GaAs (acceptor, Ga site, optical binding energy, for Zn) was studied experimentally, and its defect level above the valence band equals 31 meV.
GaN (film, acceptor, Mg+P co-implanted, annealed at 1100 C, for Mg) was studied experimentally, and its defect level above the valence band equals 171 meV.
GaAs (acceptor, for Ge) was studied experimentally, and its defect level above the valence band equals 40 meV.
GaAs (shallow acceptor ground state, low temperature, for Mg) was studied experimentally, and its defect level above the valence band equals 29 meV.
GaN (wurtzite, acceptor, for Mg) was studied experimentally, and its defect level above the valence band equals 260 meV.
C (Fd-3m, diamond, acceptor, optical ionization energy, for B) was studied experimentally, and its defect level above the valence band equals 373 meV.
As measured, CdS (acceptor, for Na) is found to have a defect level above the valence band of 169 meV.
As measured, Si (donor-like, assuming capture cross section varies as T^-2, for CdFe complex) is found to have a defect level above the valence band of 530 meV.